[experimental] K2WO4 (approximate; high-pressure structure not identified): transition pressure = 13 kbar
[experimental] PbI2: transition pressure = 5 kbar
[experimental] NaCl (6-coordinate, to 8-coordinate structure): transition pressure = 300 kbar
[experimental] H2O (ice II, to ice III, 238 K): transition pressure = 2.13 kbar
[experimental] K2CrO4 (γ, to δ, 273 K): transition pressure = 50.8 kbar
[experimental] Fe3O4 (magnetite, to high-pressure phase, under shock loading): transition pressure = 216 kbar
[experimental] CeP (Fm-3m, B1, to isostructural collapsed B1 phase): transition pressure = 90 kbar
[experimental] CeP (Fm-3m, rocksalt (B1), to B2, from collapsed B1): transition pressure = 150 kbar
[experimental] HgSe (hexagonal, to metallic phase, approximate): transition pressure = 200 kbar
[experimental] CuI (volume ratio drops 0.996 to 0.930): transition pressure = 14.1 kbar
[experimental] H2O (ice II, to ice III, 249 K): transition pressure = 3.44 kbar
[experimental] Sm0.80Eu0.20S (black semiconducting, to metallic phase, valence transition, increasing pressure): transition pressure = 15 kbar